Values from experiment

- Dy3Co11B4 (P6/mmm, Ce3Co11B4 type, 298 K): unit cell (lab-measured) a = 5.048 Å
- PbTe (cubic): unit cell (lab-measured) a = 6.443 Å
- V3Si (cubic, plastically deformed under 10%, 24.9 at% Si, 293 K): unit cell (lab-measured) a = 4.725 Å
- RbCl (cubic): unit cell (lab-measured) a = 6.553 Å
- BaGdB9O16 (powder, hexagonal): unit cell (lab-measured) a = 7.797 Å, c = 15.474 Å
- Rb (Im-3m, bcc): unit cell (lab-measured) a = 5.62 Å
- Cs2Mo3O10(H2O) (orthorhombic): unit cell (lab-measured) a = 15.5 Å, b = 7.61 Å, c = 10.23 Å
- Co2Ti (β hP24): unit cell (lab-measured) a = 4.73 Å
- V (contains 0.038 wt% O and 0.021 wt% N): unit cell (lab-measured) a = 3.028 Å
- Ba2CuO3.1 (tetragonal, 1108 K): unit cell (lab-measured) a = 4.032 Å, c = 13.03 Å
- NiU3O10 (powder, hexagonal, probably subcell): unit cell (lab-measured) a = 3.78 Å, c = 4.04 Å
- AlAsO4 (orthorhombic, prepared at 4-7 GPa): unit cell (lab-measured) a = 5.54 Å, b = 8.251 Å, c = 6.024 Å
- Nd1.1313Fe4B4 (rare-earth sublattice subcell of composite structure, 298 K): unit cell (lab-measured) c = 3.451 Å
- BaNi9P5 (P63/mmc): unit cell (lab-measured) a = 6.536 Å, c = 10.854 Å
- RbCl (Fm-3m, rocksalt): unit cell (lab-measured) a = 6.534 Å
- Y6NiGe2S14 (hexagonal): unit cell (lab-measured) a = 9.719 Å, c = 5.783 Å